Reported measurements

MgF2 (film, evaporated film, visible) | measured | refractive index 1.38
Nb2O5 (film) | measured | refractive index 2.35
KNO3 (at 589 nm, orthorhombic, least principal value, 298 K) | measured | refractive index 1.335
SiC (at 632.8 nm) | measured | refractive index 2.66